Values from experiment

- FeSe (bulk): unit cell (measured) a = 3.77 Å
- Al0.3Ga0.7As: unit cell (measured) a = 5.65 Å
- Nb2Al: unit cell (measured) a = 9.95 Å, c = 5.17 Å
- Nb0.51N0.49 (P63/mmc, δ, hexagonal): unit cell (measured) a = 2.97 Å, c = 5.54 Å